{"formula": "Ge (interstitial solute, for Au)", "source": "lab-measured", "activation energy of diffusion [eV]": 0.63}
{"formula": "Au (for Ag)", "source": "lab-measured", "activation energy of diffusion [eV]": 1.6045}
{"formula": "Si (amorphous, film, undoped a-Si:H, 14.3 at.% H, for H)", "source": "lab-measured", "activation energy of diffusion [eV]": 1.49}
{"formula": "Nb (implanted Li, possibly slowed by trapping; crystals and foils alike, for Li, 1133 to 1263 K)", "source": "lab-measured", "activation energy of diffusion [eV]": 2.1}
{"formula": "CdTe (Bridgman-grown, independent of Cd pressure, for Co)", "source": "lab-measured", "activation energy of diffusion [eV]": 0.75}
{"formula": "W (bcc, for W)", "source": "lab-measured", "activation energy of diffusion [eV]": 6.217}
{"formula": "FeO (Fm-3m, polycrystal, wüstite, for Fe, 970 to 1270 K)", "source": "lab-measured", "activation energy of diffusion [eV]": 1.29}
{"formula": "Se (for Se, in the basal plane)", "source": "lab-measured", "activation energy of diffusion [eV]": 1.4}